Q: What linear thermal expansion coefficient has been measured for Ta2Be17 (polycrystal, 300 to 922 K)?
A: 12.8 10⁻⁶/K.

Q: What linear thermal expansion coefficient has been measured for SiC (beta, CVD material, 298 K)?
A: 2.4 10⁻⁶/K.

Q: What linear thermal expansion coefficient has been measured for SiC (α, 700 K)?
A: 4.7 10⁻⁶/K.

Q: What linear thermal expansion coefficient has been measured for Pu (γ, orthorhombic, along b, 483 to 583 K)?
A: 39 10⁻⁶/K.

Q: What linear thermal expansion coefficient has been measured for Sm (trigonal, 673 to 973 K)?
A: 10.6 10⁻⁶/K.

Task: give the experimental result for Cu0.55Ni0.45 (constantan, 57 wt% Cu, 43 wt% Ni).
Answer: linear thermal expansion coefficient 14.9 10⁻⁶/K

Q: What linear thermal expansion coefficient has been measured for ZrO2 (baddeleyite (monoclinic))?
A: 8.3 10⁻⁶/K.

Q: What linear thermal expansion coefficient has been measured for YbB6 (mean from 293 K to between 773 and 1073 K, 293 K)?
A: 5.8 10⁻⁶/K.

Task: give the experimental result for BaFeSn(PO4)3 (polycrystal, NZP type, bulk sample, 298 to 1073 K).
Answer: linear thermal expansion coefficient 10.84 10⁻⁶/K

Q: What linear thermal expansion coefficient has been measured for Fe0.905Co0.095 (provisional evaluated values, well-annealed alloy, 10 wt% Co, 800 K)?
A: 14.2 10⁻⁶/K.

Task: give the experimental result for La0.7Ca0.3Cr0.5Ti0.5O3 (perovskite, in air, oxygen content 3-delta, 300 to 1270 K).
Answer: linear thermal expansion coefficient 10.1 10⁻⁶/K

Q: What linear thermal expansion coefficient has been measured for BeO (P63mc, wurtzite, along c, 300 K)?
A: 5.35 10⁻⁶/K.